{"formula": "NdFeO3", "source": "measured", "magnetic order": "antiferromagnetic"}
{"formula": "MgFe2O4 (spinel, canted spins)", "source": "measured", "magnetic order": "ferrimagnetic"}
{"formula": "FeOOH (δ)", "source": "measured", "magnetic order": "ferrimagnetic"}
{"formula": "Fe8N (α′, 298 K)", "source": "measured", "magnetic order": "ferromagnetic"}
{"formula": "GdFeO3 (Pnma, with weak ferromagnetic moment)", "source": "measured", "magnetic order": "antiferromagnetic"}
{"formula": "Nd0.9Pr0.1CrO3 (Cr sublattice, spin reorientation near 40 K)", "source": "measured", "magnetic order": "antiferromagnetic"}
{"formula": "BaZnFe17O27 (W-type hexagonal ferrite)", "source": "measured", "magnetic order": "ferrimagnetic"}
{"formula": "Pr0.78Gd0.22B4", "source": "measured", "magnetic order": "antiferromagnetic"}
{"formula": "UPd2Ga3 (P63/mmc, BaB2Pt3 type)", "source": "measured", "magnetic order": "antiferromagnetic"}
{"formula": "NiCl2 (CdCl2 type)", "source": "measured", "magnetic order": "antiferromagnetic"}
{"formula": "Ba2FeWO6 (Fm-3m, polycrystal, double perovskite)", "source": "measured", "magnetic order": "antiferromagnetic"}
{"formula": "SmNi3CoB (metamagnetic transition at lower temperature)", "source": "measured", "magnetic order": "ferromagnetic"}
{"formula": "NiTiF6(H2O)6 (NiSnCl6(H2O)6 type, trigonal)", "source": "measured", "magnetic order": "ferromagnetic"}
{"formula": "CrS (P63/mmc, NiAs type)", "source": "measured", "magnetic order": "antiferromagnetic"}
{"formula": "DyOCl (P4/nmm)", "source": "measured", "magnetic order": "antiferromagnetic"}
{"formula": "Fe2.5Mn0.5Si", "source": "measured", "magnetic order": "ferromagnetic"}
{"formula": "LaFeO3 (orthorhombic perovskite, canted, weak ferromagnetism)", "source": "measured", "magnetic order": "antiferromagnetic"}
{"formula": "DyNi2Ge2", "source": "measured", "magnetic order": "antiferromagnetic"}
{"formula": "Ba2YRuO6 (double perovskite, type I)", "source": "measured", "magnetic order": "antiferromagnetic"}
{"formula": "DyFeO3 (orthorhombic perovskite, G-type along b axis)", "source": "measured", "magnetic order": "antiferromagnetic"}
{"formula": "LaMnO3 (film, 77 K)", "source": "measured", "magnetic order": "antiferromagnetic"}
{"formula": "NpS (NaCl type, type II)", "source": "measured", "magnetic order": "antiferromagnetic"}
{"formula": "FeOOH (I4/m, β)", "source": "measured", "magnetic order": "antiferromagnetic"}
{"formula": "CoO", "source": "measured", "magnetic order": "antiferromagnetic"}